Values from experiment

Measurements on Fe3(SO4)4(H2O)14 (P-1, roemerite, S(2)-O(6), for S-O) yield a bond length of 1.5 Å. By experiment, one obtains for CuAs2O4 (P42/mbc, trippkeite, four short bonds of distorted octahedron, for Cu-O) a bond length of 1.9 Å.